Laboratory data

Measurements on TlAl11O17 (β-alumina, for Tl, in the basal plane) yield a diffusion prefactor D0 of 6.5e-05 cm²/s.
Measurements on Y2O3 (for Y, 1673 to 1943 K) yield a diffusion prefactor D0 of 0.0165 cm²/s.
Measurements on Si (for W, 1126 to 1576 K) yield a diffusion prefactor D0 of 9e-06 cm²/s.
Measurements on KAl3Si3O10(OH)2 (muscovite, 4He, natural sample, for He) yield a diffusion prefactor D0 of 0.000115 cm²/s.
Measurements on Pt (for Co, 1173 to 1423 K) yield a diffusion prefactor D0 of 20 cm²/s.
By experiment, one obtains for AgCl (for Cl) a diffusion prefactor D0 of 85 cm²/s.
Measurements on U (α, for H, 723 to 923 K) yield a diffusion prefactor D0 of 0.0014 cm²/s.
Measurements on Sc (polycrystal, for C, 1273 to 1573 K) yield a diffusion prefactor D0 of 4.5 cm²/s.
Measurements on U (Im-3m, γ (bcc), for C) yield a diffusion prefactor D0 of 0.218 cm²/s.
Measurements on As2Se3 (amorphous, for Cu, 393 to 453 K) yield a diffusion prefactor D0 of 0.05 cm²/s.
By experiment, one obtains for KCl (O2- ion, for O) a diffusion prefactor D0 of 0.0015 cm²/s.
Measurements on Nb (for V, 1898 to 2348 K) yield a diffusion prefactor D0 of 0.47 cm²/s.
Measurements on Ca2SiO4 (α', for Ca) yield a diffusion prefactor D0 of 0.036 cm²/s.
By experiment, one obtains for Ti (polycrystal, β, second of two Arrhenius terms, for Ni, 1198 to 1873 K) a diffusion prefactor D0 of 2 cm²/s.
Measurements on Nb (for C, 403 to 553 K) yield a diffusion prefactor D0 of 0.004 cm²/s.
By experiment, one obtains for Cu (Fm-3m, fcc, for As) a diffusion prefactor D0 of 0.12 cm²/s.